Reported measurements

| composition | piezoelectric coefficient d31 [pC/N], experimental |
|---|---|
| AlN (hexagonal) | -2 |